Experimental results

## Al (fcc)
Experimental results
cohesive energy: 321.7 kJ/mol

## K (Im-3m, A2)
Experimental results
cohesive energy: 90 kJ/mol

## In (atomization enthalpy at 298 K, not 0 K, 298 K)
Experimental results
cohesive energy: 243 kJ/mol

## Cd (enthalpy of atomization at 298.15 K, 298.15 K)
Experimental results
cohesive energy: 112 kJ/mol

## Ni (standard atomisation enthalpy at 298 K, 298 K)
Experimental results
cohesive energy: 430 kJ/mol

## Th (Fm-3m, fcc, sublimation enthalpy at 298 K, 298 K)
Experimental results
cohesive energy: 602 kJ/mol

## Ho (enthalpy of atomisation at 298 K, not 0 K, 298 K)
Experimental results
cohesive energy: 300.6 kJ/mol

## Gd (enthalpy of atomisation)
Experimental results
cohesive energy: 397.5 kJ/mol

## Ne (solid, sublimation enthalpy at 0 K, 0 K)
Experimental results
cohesive energy: 1.92 kJ/mol

## Mo (Im-3m, bcc, sublimation enthalpy at 25 C, 298 K)
Experimental results
cohesive energy: 664.5 kJ/mol

## Mn (enthalpy of atomization at 298.15 K, 298.15 K)
Experimental results
cohesive energy: 280.7 kJ/mol

## C (graphite, standard sublimation enthalpy at 298.15 K, 298.15 K)
Experimental results
cohesive energy: 716.68 kJ/mol

## Al (enthalpy of atomisation at 298 K, 298 K)
Experimental results
cohesive energy: 314 kJ/mol

## Sn (β, atomisation enthalpy at 298 K, 298 K)
Experimental results
cohesive energy: 302.1 kJ/mol

## Nb (Im-3m, bcc, standard enthalpy of atomisation, 298 K)
Experimental results
cohesive energy: 725.9 kJ/mol

## Li (standard sublimation enthalpy, 298 K)
Experimental results
cohesive energy: 159.3 kJ/mol

## Cr (enthalpy of atomization at 25 C, 298 K)
Experimental results
cohesive energy: 397 kJ/mol

## Am (sublimation enthalpy)
Experimental results
cohesive energy: 285 kJ/mol

## MgH2 (standard enthalpy of atomisation at 298 K, 298 K)
Experimental results
cohesive energy: 658.3 kJ/mol

## Ge (standard atomisation enthalpy)
Experimental results
cohesive energy: 377 kJ/mol

## Y (enthalpy of formation of monatomic gas)
Experimental results
cohesive energy: 425 kJ/mol

## Mg
Experimental results
cohesive energy: 146.9 kJ/mol

## Cd (hcp, enthalpy of formation of monatomic gas)
Experimental results
cohesive energy: 111.9 kJ/mol

## TiO2 (tetragonal, atomization energy at 0 K, 0 K)
Experimental results
cohesive energy: 1905 kJ/mol

## Sc (hcp, atomization enthalpy at 298.15 K, not 0 K, 298.15 K)
Experimental results
cohesive energy: 381.6 kJ/mol

## Li (atomisation enthalpy at 298 K from standard-state element, 298 K)
Experimental results
cohesive energy: 159.3 kJ/mol

## B10H14 (standard enthalpy of atomisation, 298 K)
Experimental results
cohesive energy: 8719.3 kJ/mol

## Pb (Fm-3m, fcc, standard enthalpy of atomisation, 298 K)
Experimental results
cohesive energy: 195 kJ/mol

## Mn (enthalpy of sublimation)
Experimental results
cohesive energy: 281 kJ/mol

## Cs
Experimental results
cohesive energy: 77.6 kJ/mol

## Bi (sublimation enthalpy to monatomic gas at 298 K, 298 K)
Experimental results
cohesive energy: 207.1 kJ/mol

## Cu (Fm-3m, fcc)
Experimental results
cohesive energy: 336 kJ/mol